{"formula": "Cu2O (Pn-3m, cuprite)", "source": "lab-measured", "melting point [°C]": 1235}
{"formula": "Pb", "source": "lab-measured", "melting point [°C]": 327}
{"formula": "MoOCl3", "source": "lab-measured", "melting point [°C]": 297}
{"formula": "Fe (approximate)", "source": "lab-measured", "melting point [°C]": 1535}
{"formula": "SiO2 (α-tridymite (high-temperature))", "source": "lab-measured", "melting point [°C]": 1670}
{"formula": "Zn(NO3)2(H2O)2", "source": "lab-measured", "melting point [°C]": 54}
{"formula": "(UCl3)2UF4 (incongruent)", "source": "lab-measured", "melting point [°C]": 625}
{"formula": "Cu (hard-drawn high-conductivity copper)", "source": "lab-measured", "melting point [°C]": 1083}
{"formula": "KMnCl3 (congruent)", "source": "lab-measured", "melting point [°C]": 496}
{"formula": "CuTi2 (incongruent, peritectic)", "source": "lab-measured", "melting point [°C]": 990}
{"formula": "(NPF2)10 (cyclic decamer)", "source": "lab-measured", "melting point [°C]": -51}
{"formula": "Rb4Cd3Cl10 (incongruent)", "source": "lab-measured", "melting point [°C]": 457}